Values from experiment

| compound | unit cell, experimental |
|---|---|
| Sb (hexagonal axes) | a = 4.31 Å |
| Na0.10WO3 (tetragonal II) | a = 5.25 Å, c = 3.9 Å |
| Cd2InSe3I (Fm-3m, defect NaCl type, after annealing at 1400 C under 2.5 GPa) | a = 5.76 Å |
| TiSe2 (trigonal C6, 298 K) | a = 3.55 Å, c = 5.99 Å |
| Mn0.82Fe0.07Mg0.09Ca0.02SiO3 (pyroxmangite, C-1 cell, Z = 28, natural crystal) | a = 9.69 Å, b = 10.51 Å, c = 17.39 Å |
| As2S3 (orpiment, 298 K) | a = 11.49 Å, b = 9.59 Å, c = 4.25 Å |
| CaTl3 (Pm-3m, L1_2) | a = 4.8 Å |
| Au0.50In0.37Sn0.13 | a = 3.6 Å, b = 10.49 Å, c = 4.28 Å |
| Bi2Ti2O7 (Fd-3m, pyrochlore) | a = 10.38 Å |
| Ce9.33(SiO4)6O2 (P63/m, powder, apatite) | a = 9.66 Å, c = 7.12 Å |
| Np (β, high-temperature phase, above 280 C) | a = 4.88 Å, c = 3.39 Å |
| DyCu2Si2 (I4/mmm, powder, ThCr2Si2 type, 300 K) | a = 3.97 Å, c = 9.96 Å |
| MnTiF6 (R-3c, VF3 type) | a = 5.42 Å, c = 13.7 Å |
| Cs2Ga3As5O18 (monoclinic) | a = 27.04 Å, b = 5.11 Å, c = 12.51 Å |
| Be0.6Zn0.4O (P63mc, film, wurtzite) | c = 4.79 Å |
| Ir4Ge5 | a = 5.61 Å, c = 18.36 Å |
| SrSe (Fm-3m, NaCl type, 298 K) | a = 6.24 Å |
| TiTe (NiAs-type superlattice, superlattice cell) | a = 7.7 Å |
| AgHgSI (high-temperature orthorhombic) | a = 7.72 Å |
| NbNi8 (tF36) | a = 10.8 Å, c = 3.6 Å |
| YInAu (P-62m, powder, Fe2P type) | c = 3.91 Å |
| NbCl5 (monoclinic) | a = 18.3 Å, b = 17.96 Å, c = 5.88 Å |
| TbSF (P4/nmm, powder, PbFCl type) | a = 3.81 Å, c = 6.84 Å |
| Co(BF4)2(H2O)6 (hexagonal) | a = 15.33 Å, c = 5.22 Å |
| Fe0.5Rh0.5 (fcc, metastable, quenched, 298 K) | a = 3.74 Å |
| CoTa3S6 (P6322, powder, ordered 2s-NbS2 superstructure) | a = 5.74 Å, c = 11.93 Å |
| Tm2Fe17C3 | a = 8.6 Å, c = 8.43 Å |
| LiGeCrO4 (Fd-3m, spinel) | a = 8.2 Å |
| KCr5Se8 (monoclinic, unique axis c, gamma = 104.53 deg) | a = 18.66 Å, b = 8.98 Å, c = 3.59 Å |
| TaGe2 (P6222, CrSi2 type) | a = 4.94 Å |
| Na4Cs2P6O18(H2O)6 | a = 7.65 Å, c = 8.74 Å |
| Fe3O4 (Fd-3m, spinel, 298 K) | a = 8.39 Å |